{"formula": "Na4Zr2(SiO4)3 (R-3c, rhombohedral)", "source": "experimental", "unit cell": "a = 9.186 Å, c = 22.181 Å"}
{"formula": "Th2Te3 (hexagonal, probably non-stoichiometric)", "source": "experimental", "unit cell": "a = 12.49 Å, c = 4.354 Å"}
{"formula": "Sc3Re2Si3 (monoclinic, unique axis c, gamma 125.92 deg)", "source": "experimental", "unit cell": "a = 19.604 Å, b = 13.741 Å, c = 5.339 Å"}
{"formula": "VO0.85 (Fm-3m, NaCl type)", "source": "experimental", "unit cell": "a = 4.034 Å"}
{"formula": "Pr2Fe17C2.5 (R-3m, Th2Zn17 type, C content approximate, 298 K)", "source": "experimental", "unit cell": "a = 8.8 Å, c = 12.59 Å"}
{"formula": "Na2HPO4 (nahpoite)", "source": "experimental", "unit cell": "a = 5.451 Å, b = 6.847 Å, c = 5.473 Å"}
{"formula": "Hf0.248Zr0.752TiO4 (ceramic, high-temperature form, α-PbO2 type, quenched from 1300 C)", "source": "experimental", "unit cell": "a = 4.79 Å, b = 5.504 Å, c = 5.035 Å"}
{"formula": "Ni(NH3)6(ClO4)2 (J1_1 type)", "source": "experimental", "unit cell": "a = 11.43 Å"}
{"formula": "NiSi2 (Fm-3m, fluorite type)", "source": "experimental", "unit cell": "a = 5.406 Å"}
{"formula": "Bi (R-3m, rhombohedral)", "source": "experimental", "unit cell": "a = 4.55 Å, c = 11.862 Å"}
{"formula": "CaY2Si2O8", "source": "experimental", "unit cell": "a = 10.81 Å, c = 8.82 Å"}
{"formula": "WB2 (P6/mmm, AlB2 type)", "source": "experimental", "unit cell": "a = 3.02 Å, c = 3.05 Å"}
{"formula": "NbS2 (2s, hexagonal)", "source": "experimental", "unit cell": "a = 3.31 Å"}
{"formula": "ReO(OTeF5)5", "source": "experimental", "unit cell": "a = 9.017 Å, b = 18.326 Å, c = 14.003 Å"}
{"formula": "Dy2O3 (B-type (monoclinic))", "source": "experimental", "unit cell": "a = 13.87 Å, b = 3.518 Å, c = 8.589 Å"}
{"formula": "Nb3Ge (Pm-3n, A15, neutron irradiated to 2.1e19 n/cm2, disordered)", "source": "experimental", "unit cell": "a = 5.158 Å"}
{"formula": "PdO (P42/mmc, tetragonal, 693 K)", "source": "experimental", "unit cell": "a = 3.056 Å, c = 5.358 Å"}
{"formula": "SnI4(S8)2 (orthorhombic)", "source": "experimental", "unit cell": "b = 21.76 Å"}
{"formula": "Sr2GaMnO5 (brownmillerite, Imma setting)", "source": "experimental", "unit cell": "a = 5.354 Å, b = 16.226 Å, c = 5.489 Å"}
{"formula": "LiBaGaF6 (LiBaCrF6 type)", "source": "experimental", "unit cell": "a = 5.404 Å, b = 10.33 Å, c = 8.619 Å"}
{"formula": "NH4Br (Pm-3m, B2 (CsCl type), phase stable below 411 K)", "source": "experimental", "unit cell": "a = 4.05 Å"}
{"formula": "Nb0.247Ti0.75 (Im-3m, β (bcc))", "source": "experimental", "unit cell": "a = 3.28 Å"}
{"formula": "ThSiTe (powder, tetragonal)", "source": "experimental", "unit cell": "a = 4.19 Å, c = 18.18 Å"}
{"formula": "PbCrO4 (crocoite, monazite type)", "source": "experimental", "unit cell": "a = 7.127 Å, b = 7.438 Å, c = 6.799 Å"}
{"formula": "BeO (P63mc, wurtzite)", "source": "experimental", "unit cell": "a = 2.7 Å, c = 4.39 Å"}
{"formula": "MgI2 (P-3m1, CdI2 type)", "source": "experimental", "unit cell": "a = 4.157 Å"}
{"formula": "AlTi (tP4)", "source": "experimental", "unit cell": "a = 4.01 Å"}
{"formula": "Sr(Fe0.5Nb0.5)O3 (perovskite)", "source": "experimental", "unit cell": "a = 3.97 Å"}
{"formula": "La1.6Sr0.2Gd0.2CuO4 (powder, tetragonal)", "source": "experimental", "unit cell": "a = 3.767 Å, c = 13.178 Å"}
{"formula": "CuTe2Br (monoclinic)", "source": "experimental", "unit cell": "a = 8.358 Å, b = 4.951 Å, c = 15.704 Å"}
{"formula": "TiAl2 (h-TiAl2, ZrGa2 type)", "source": "experimental", "unit cell": "a = 12.094 Å, b = 3.959 Å, c = 4.032 Å"}
{"formula": "LaFe0.5V0.5O3 (GdFeO3 type, Pbnm setting)", "source": "experimental", "unit cell": "a = 5.552 Å"}